Values from experiment

When Al2O3 (R-3c, sapphire, 298 K) is measured, the Poisson's ratio is 0.232.
Researchers measured PbS (polycrystal, cubic, polycrystal average from single-crystal data, 293 K) and found that its Poisson's ratio is 0.27.
Researchers measured Si3N4 (ceramic, hot pressed, typical value) and found that its Poisson's ratio is 0.27.
Researchers measured Ti2AlC (polycrystal) and found that its Poisson's ratio is 0.19.
When Sn (298 K) is measured, the Poisson's ratio is 0.34.
When Gd2O3 (1273 K) is measured, the Poisson's ratio is 0.267.
When SiC (ceramic, hot-pressed, 2% Al2O3 additive, Norton NC-203, 298 K) is measured, the Poisson's ratio is 0.17.
Researchers measured Ni (polycrystal, fcc) and found that its Poisson's ratio is 0.32.
When W (bcc) is measured, the Poisson's ratio is 0.29.
When Si3N4 (ceramic, hot-pressed, typical grade) is measured, the Poisson's ratio is 0.3.
Researchers measured Pd81Si19 (amorphous) and found that its Poisson's ratio is 0.414.
Researchers measured C (diamond, CVD diamond) and found that its Poisson's ratio is 0.069.
Researchers measured FeCO3 (siderite, isotropic polycrystalline average) and found that its Poisson's ratio is 0.32.
Researchers measured SiC (ceramic, α, sintered, density 3.12 g/cm3) and found that its Poisson's ratio is 0.15.
When SmS (Fm-3m, NaCl type, along [100]) is measured, the Poisson's ratio is 0.086.
Researchers measured Nd (P63/mmc, dhcp, 300 K) and found that its Poisson's ratio is 0.281.
When SiO2 (amorphous, Corning 7940 fused silica) is measured, the Poisson's ratio is 0.17.
Researchers measured MgAl2O4 (Fd-3m, ceramic, spinel) and found that its Poisson's ratio is 0.28.
Researchers measured SiC (polycrystal, 298 K) and found that its Poisson's ratio is 0.18.
Researchers measured SrO (polycrystal, cubic, polycrystal average from single-crystal data, 293 K) and found that its Poisson's ratio is 0.21.
Researchers measured Al2O3 (ceramic, trigonal, polycrystal average computed from measured single-crystal data, 293 K) and found that its Poisson's ratio is 0.233.
Researchers measured LiIO3 (hexagonal, Hill average of single-crystal elastic constants, 298 K) and found that its Poisson's ratio is 0.247.
Researchers measured SiO2 (amorphous, vitreous) and found that its Poisson's ratio is 0.16.
Researchers measured C (polycrystal, graphite, isotropic graphite, extrapolated to zero porosity, 298 K) and found that its Poisson's ratio is 0.31.
When PbSe is measured, the Poisson's ratio is 0.28.
Researchers measured Cd (polycrystal, cast rod) and found that its Poisson's ratio is 0.3.
When Ta (polycrystal, commercial purity, 298 K) is measured, the Poisson's ratio is 0.35.
Researchers measured SiC (β) and found that its Poisson's ratio is 0.19.
When ZrB2 (298 K) is measured, the Poisson's ratio is 0.14.
Researchers measured KCl (sylvite, isotropic polycrystalline average) and found that its Poisson's ratio is 0.27.
When LiCl (Fm-3m, rock salt, Hill average of single-crystal constants, 300 K) is measured, the Poisson's ratio is 0.217.
When Al2O3 (ceramic, 99.9% pure, MgO-doped, under 0.1% porosity) is measured, the Poisson's ratio is 0.23.